Laboratory data

According to lab measurements, CsF (for Cs-F) has a bond length of 3 Å.